Task: give the experimental result for Ag2CdSnS4 (incongruent).
Answer: melting point 795 °C

Task: give the experimental result for TaC (face centered cubic).
Answer: melting point 3780 °C

Q: What melting point has been measured for Ag (nitrogen gas thermometer scale)?
A: 960 °C.

Task: give the experimental result for Nb2O5 (in air).
Answer: melting point 1491 °C